Measured properties

- Au0.83Pd0.17 (partial (intrinsic) coefficient in chemical gradient, for Pd, 898 K): diffusion coefficient (experimental) 8.96e-13 cm²/s
- CdTe (self-diffusion, for Cd, 683 K): diffusion coefficient (experimental) 4e-16 cm²/s